Experiments find that Ag0.67Al0.33 has an electron–phonon coupling constant of 0.31. Experiments find that Tl (from Tc and Debye temperature, mu* = 0.1, McMillan) has an electron–phonon coupling constant of 0.71. Experiments find that Nb41.25Ta13.75Rh45 (amorphous, metallic glass) has an electron–phonon coupling constant of 0.65. Experiments find that Be (from superconducting Tc with mu*=0.10, McMillan) has an electron–phonon coupling constant of 0.24. Experiments find that Nb (empirical, from tunnelling, Tc and specific heat) has an electron–phonon coupling constant of 0.97. Experiment gives V (Im-3m, bcc) an electron–phonon coupling constant of 0.6. Experiments find that V3Ga (film, from electron relaxation time, Debye phonon spectrum assumed, 298 K) has an electron–phonon coupling constant of 0.83. Experiments find that HfV2 (McMillan) has an electron–phonon coupling constant of 1. Experiment gives Zn (recommended thermodynamic lambda) an electron–phonon coupling constant of 0.37. Experiments find that Rh17S15 (Pm-3m, miassite, McMillan) has an electron–phonon coupling constant of 0.58. Experiments find that Os (from measured Tc and Debye temperature, Coulomb pseudopotential 0.122, McMillan) has an electron–phonon coupling constant of 0.38. Experiments find that Cu has an electron–phonon coupling constant of 0.08. Experiment gives Zn (hcp) an electron–phonon coupling constant of 0.38. Experiments find that Hf0.5Zr0.5V2 (McMillan) has an electron–phonon coupling constant of 1. Experiments find that Nb3Sn (inversion assumes constant electronic density of states, tunnelling) has an electron–phonon coupling constant of 1.7. Experiment gives Zr0.5Nb0.5 (bcc, from measured Tc with mu* = 0.13, McMillan) an electron–phonon coupling constant of 0.88. Experiments find that Os (McMillan) has an electron–phonon coupling constant of 0.39.